Reported measurements

## AlAs (indirect, 300 K)
Lab-measured results
band gap: 2.16 eV

## PbS (77 K)
Lab-measured results
band gap: 0.32 eV

## GaAs (direct, from fit to measured temperature dependence, 0 K)
Lab-measured results
band gap: 1.52 eV

## Cu2O (cubic)
Lab-measured results
band gap: 2.1 eV

## CuAlSe2 (from A exciton series, wavelength-modulated reflectivity, 10 K)
Lab-measured results
band gap: 2.85 eV

## AlAs (cubic, indirect, 300 K)
Lab-measured results
band gap: 2.15 eV

## CdSe (P63mc, wurtzite, 298 K)
Lab-measured results
band gap: 1.75 eV

## AlSb (indirect)
Lab-measured results
band gap: 1.58 eV